Experimental results

InP (film, 3.6e+15 carriers per cm³, n-type epitaxial layer, carriers = net donor density, Hall, 77 K) was studied experimentally, and its electron mobility equals 56700 cm²/(V s).
As measured, ZnO (5e+17 carriers per cm³, n-type, undoped, as-grown, cold crucible melt growth, 298 K) is found to have an electron mobility of 131 cm²/(V s).
As measured, Hg0.675Cd0.325Te (1.1e+15 carriers per cm³, n-type, Hall, 77 K) is found to have an electron mobility of 6900 cm²/(V s).
Cd0.97Mn0.03S (Hall, 300 K) was studied experimentally, and its electron mobility equals 256 cm²/(V s).